Measured properties

## NaTlO2 (R-3m, α-NaFeO2 type)
Measured results
unit cell: a = 3.35 Å, c = 16.5 Å

## CaI2 (P-3m1, CdI2 type)
Measured results
unit cell: a = 4.48 Å

## Al(OH)3 (nordstrandite)
Measured results
unit cell: c = 4.98 Å

## K2MgSi5O12 (α, isometric)
Measured results
unit cell: a = 13.39 Å

## Ca19Mg(Al10Mg2)Si18O68(OH)10 (P4/n, magnesiovesuvianite)
Measured results
unit cell: a = 15.503 Å, c = 11.786 Å

## Nd2Co7B3 (P6/mmm, 298 K)
Measured results
unit cell: c = 12.767 Å

## ThAl3 (P63/mmc, powder, Ni3Sn type)
Measured results
unit cell: a = 6.499 Å, c = 4.626 Å

## Lu2Fe17 (P63/mmc, powder, Th2Ni17 type, 293 K)
Measured results
unit cell: a = 8.379 Å, c = 8.291 Å

## Y0.8Pr0.2Ba2Cu3O7 (nominal oxygen content)
Measured results
unit cell: a = 3.828 Å, b = 3.89 Å, c = 11.673 Å

## U2AlCu3 (P63/mmc, MgZn2 type)
Measured results
unit cell: a = 5.065 Å, c = 8.307 Å

## Na2H2Si4O10(H2O)4 (makatite, synthetic)
Measured results
unit cell: a = 7.388 Å, b = 18.094 Å, c = 9.523 Å

## Cs3Bi (Fm-3m, BiF3 type)
Measured results
unit cell: a = 9.31 Å

## Co2CrIn (Heusler)
Measured results
unit cell: a = 6.06 Å

## EuBr2 (SrBr2 type)
Measured results
unit cell: a = 11.574 Å

## Al2Si4O10(OH)2 (pyrophyllite)
Measured results
unit cell: b = 8.97 Å

## PbCuAl2(SO4)2(OH)6 (osarizawaite)
Measured results
unit cell: a = 7.05 Å, c = 17.25 Å

## PrO2 (cubic)
Measured results
unit cell: a = 5.36 Å

## GdAlO3 (GdFeO3-type orthorhombic perovskite, 298 K)
Measured results
unit cell: a = 5.254 Å, b = 5.303 Å, c = 7.444 Å

## Cu7.44SiSe5.44I0.56 (cubic)
Measured results
unit cell: a = 10.285 Å

## H2O (Fd-3m, ice Ic, 80 K)
Measured results
unit cell: a = 6.353 Å

## RbFeP2O7 (NaFeP2O7 (I) type)
Measured results
unit cell: a = 7.495 Å, b = 9.972 Å, c = 8.278 Å

## Ge (300 K)
Measured results
unit cell: a = 5.65 Å

## SrS2O6(H2O)4 (hexagonal)
Measured results
unit cell: c = 19.28 Å

## Cd0.84Ce0.13Cr2Se4 (cubic)
Measured results
unit cell: a = 10.747 Å

## NiSO4
Measured results
unit cell: a = 5.166 Å, b = 7.846 Å, c = 6.362 Å

## W7.5Fe1.5B11 (CrB type)
Measured results
unit cell: a = 3.155 Å, b = 8.345 Å, c = 3.054 Å

## Pb4Sb6S13 (robinsonite, monoclinic)
Measured results
unit cell: a = 23.698 Å

## DyVAl8 (hexagonal)
Measured results
unit cell: a = 10.86 Å, c = 17.71 Å

## CaCO3 (aragonite, 299 K)
Measured results
unit cell: a = 5.741 Å, b = 7.968 Å, c = 4.959 Å

## Fe2P (P-62m)
Measured results
unit cell: a = 5.868 Å, c = 3.465 Å

## HfTe2 (octahedral coordination)
Measured results
unit cell: a = 3.949 Å, c = 6.651 Å

## Hg3AsS4Cl (hexagonal)
Measured results
unit cell: a = 7.451 Å, c = 9.003 Å